As measured, MgSO4(H2O)7 (P212121, at 687 nm, epsomite, middle principal value) is found to have a refractive index of 1.5.
CaB2Si2O8 (at 589 nm, danburite, birefringent, single value) was studied experimentally, and its refractive index equals 1.6.
Gd2O3 (film, at 550 nm) was studied experimentally, and its refractive index equals 1.9.
BiVO4 (Pbcn, at 671 nm, pucherite, least principal value) was studied experimentally, and its refractive index equals 2.4.
NH4H2PO4 (n_infinity, electronic long-wavelength limit, along c) was studied experimentally, and its refractive index equals 1.5.
CaS2O6(H2O)4 (at 589 nm, hexagonal, along c) was studied experimentally, and its refractive index equals 1.5.
As measured, CdTe (at 2000 nm, Irtran-6) is found to have a refractive index of 2.7.
Mg2Al4Si5O18 (at 589 nm, cordierite, greatest principal value) was studied experimentally, and its refractive index equals 1.5.
As measured, CaLiAl3BeSi2O10(OH)2 (at 589 nm, bityite, least principal value) is found to have a refractive index of 1.7.
TiO2 (Pbca, at 589 nm, brookite, greatest principal value) was studied experimentally, and its refractive index equals 2.7.
MgCl2(H2O)6 (at 589 nm, bischofite, greatest principal value) was studied experimentally, and its refractive index equals 1.5.
BaAl2(SiO4)2 (at 589 nm, middle principal value) was studied experimentally, and its refractive index equals 1.6.
As measured, Gd2(MoO4)3 (at 633 nm, mm2 phase, along c) is found to have a refractive index of 1.9.
PbMoO4 (I41/a, at 643.8 nm, along c) was studied experimentally, and its refractive index equals 2.3.
NaCa4Si8O20F(H2O)8 (at 589 nm, natroapophyllite, least principal value) was studied experimentally, and its refractive index equals 1.5.
YbF3 (at 2200 nm) was studied experimentally, and its refractive index equals 1.5.
ZnS (at 600 nm, hexagonal, along c) was studied experimentally, and its refractive index equals 2.4.
As measured, MgB4O5(OH)4(H2O)7 (P-1, at 589 nm, hungchaoite, least principal value) is found to have a refractive index of 1.4.
FeSiO3 (at 589 nm, orthoferrosilite, average for natural mineral, middle principal value) was studied experimentally, and its refractive index equals 1.8.
NiSO4(H2O)6 (at 589 nm, tetragonal, in the basal plane) was studied experimentally, and its refractive index equals 1.5.
As measured, InSb is found to have a refractive index of 4.1.
H2O (at 1e+06 nm, ice, 272 K) was studied experimentally, and its refractive index equals 1.8.
As measured, NiO (at 670.8 nm) is found to have a refractive index of 2.4.
As measured, MgO (periclase, average index) is found to have a refractive index of 1.7.